Reported measurements

| composition | saturation moment per atom [μB], measured |
|---|---|
| Tb (observed saturation moment) | 9.3 |
| Ni (Fm-3m, fcc, 0 K) | 0.62 |
| FePt3 (Fm-3m, disordered fcc, disordered by cold working, low temperature) | 1 |
| MnCr2O4 (Fd-3m, spinel) | 0.17 |
| NiFe1.5Al0.5O4 (slowly cooled from 1400 C) | 0.071 |
| (LiFe5O8)0.25(CdFe2O4)0.75 (spinel, 0 K) | 0.65 |
| Co2MnSi (bulk) | 1.2 |
| GdNi2 (Fd-3m, MgCu2 type (C15), 0 K) | 2.2 |
| Fe2.83N (ε) | 1.1 |
| Co0.3Zn0.7Fe2O4 | 0.73 |
| Co2NbAl (Heusler) | 0.34 |
| NiNFe3 | 1.4 |